formula	grain-boundary energy (measured) [J/m²]
Sn (polycrystal, high-angle, 486 K)	0.16
Cu (random high-angle grain boundary)	0.62
Ag (fcc, coherent twin boundary, 1223 K)	0.008
Cu (high-angle boundary, 1198 K)	0.62
Al (polycrystal, fcc, general grain boundary, 723 K)	0.32
Ni (polycrystal, nonspecial (random) boundaries)	0.84
Sn (general grain boundary)	0.16
Cu (general grain boundary)	0.62
ZrO2 (average boundary, from groove angles, 1173 K)	0.51
Cu0.71Zn0.29 (polycrystal, average high-angle boundary, free energy, 1123 K)	0.59
Mo (polycrystal, average high-angle boundary, free energy, 2623 K)	0.57
Cu0.38Ni0.62 (polycrystal, average high-angle boundary, free energy, 1223 K)	0.55